{"formula": "ThO2 (1273 K)", "source": "experimental", "thermal conductivity [W/(m K)]": 2.9}
{"formula": "Al2O3 (ceramic, sintered corundum, 1173 K)", "source": "experimental", "thermal conductivity [W/(m K)]": 5.4}
{"formula": "BN (polycrystal, 1273 K)", "source": "experimental", "thermal conductivity [W/(m K)]": 21}
{"formula": "Gd5Si2Ge2 (298 K)", "source": "experimental", "thermal conductivity [W/(m K)]": 5.8}
{"formula": "Cr3C2 (293 K)", "source": "experimental", "thermal conductivity [W/(m K)]": 19}
{"formula": "Dy (α, hexagonal)", "source": "experimental", "thermal conductivity [W/(m K)]": 11}
{"formula": "Co (1500 K)", "source": "experimental", "thermal conductivity [W/(m K)]": 43}
{"formula": "Sn24P19.3I8 (298 K)", "source": "experimental", "thermal conductivity [W/(m K)]": 1.6}
{"formula": "Cu0.7Ag0.3InTe2 (I-42d, chalcopyrite, total, as cast, 273 K)", "source": "experimental", "thermal conductivity [W/(m K)]": 1.5}
{"formula": "Fe3O4 (film, 100 nm thick film, through-thickness, size-reduced)", "source": "experimental", "thermal conductivity [W/(m K)]": 0.52}
{"formula": "ZnS (F-43m, zincblende, 269 K)", "source": "experimental", "thermal conductivity [W/(m K)]": 33}
{"formula": "Cu (metallurgical copper, 250 K)", "source": "experimental", "thermal conductivity [W/(m K)]": 420}
{"formula": "BN (1047 K)", "source": "experimental", "thermal conductivity [W/(m K)]": 36}
{"formula": "Cu (commercially pure, annealed or cold-worked)", "source": "experimental", "thermal conductivity [W/(m K)]": 396}
{"formula": "Pb (373 K)", "source": "experimental", "thermal conductivity [W/(m K)]": 34}
{"formula": "PbTe (n-type doped, conductivity 1350 S/cm, 298 K)", "source": "experimental", "thermal conductivity [W/(m K)]": 3.1}
{"formula": "Si3N4 (ceramic)", "source": "experimental", "thermal conductivity [W/(m K)]": 29}
{"formula": "TaC (cubic)", "source": "experimental", "thermal conductivity [W/(m K)]": 22}
{"formula": "LiYF4 (300 K)", "source": "experimental", "thermal conductivity [W/(m K)]": 6.3}
{"formula": "Be (P63/mmc, HCP, 298 K)", "source": "experimental", "thermal conductivity [W/(m K)]": 190}
{"formula": "Co (polycrystal, 400 K)", "source": "experimental", "thermal conductivity [W/(m K)]": 85}
{"formula": "UN (700 K)", "source": "experimental", "thermal conductivity [W/(m K)]": 20}
{"formula": "Al2O3 (ceramic, 99% Al2O3, density 3.8 g/cm3, 323 K)", "source": "experimental", "thermal conductivity [W/(m K)]": 25}
{"formula": "BaTiO3 (250 K)", "source": "experimental", "thermal conductivity [W/(m K)]": 4.8}
{"formula": "TiN (Fm-3m, rock salt)", "source": "experimental", "thermal conductivity [W/(m K)]": 29}
{"formula": "Li (400 K)", "source": "experimental", "thermal conductivity [W/(m K)]": 72}
{"formula": "Si3N4 (ceramic, HIPed 1750 °C, 3.5 wt% Y2O3 additive, 298 K)", "source": "experimental", "thermal conductivity [W/(m K)]": 72}
{"formula": "N2 (solid, 5 K)", "source": "experimental", "thermal conductivity [W/(m K)]": 4.3}
{"formula": "Be (fiber, 127 um diameter)", "source": "experimental", "thermal conductivity [W/(m K)]": 150}
{"formula": "Be (1073 K)", "source": "experimental", "thermal conductivity [W/(m K)]": 75}
{"formula": "Zn (273 K)", "source": "experimental", "thermal conductivity [W/(m K)]": 119}
{"formula": "Fe", "source": "experimental", "thermal conductivity [W/(m K)]": 84}